| composition | unit cell, experimental |
|---|---|
| UNiSi2 (CeNiSi2 type) | a = 4.016 Å, b = 16.014 Å, c = 4.016 Å |
| FeOOH (goethite (α)) | a = 4.608 Å, b = 9.956 Å, c = 3.022 Å |
| TbS (Fm-3m, NaCl type, 298 K) | a = 5.522 Å |
| Na3BO3 (P21/c setting) | a = 5.687 Å, b = 7.53 Å, c = 9.993 Å |
| KCdCl3 (E24) | a = 8.78 Å, b = 14.56 Å, c = 3.99 Å |
| Sr0.975Eu0.025Bi2Ta2O9 (ceramic, layered perovskite) | a = 5.526 Å, b = 5.519 Å, c = 25.028 Å |
| Ce3S4 (I-43d, Th3P4 type) | a = 8.623 Å |
| (Bi3TiNbO9)2(Bi4Ti3O12) (film, 2-1 intergrowth natural superlattice, epitaxial on SrTiO3 (001)) | c = 83.3 Å |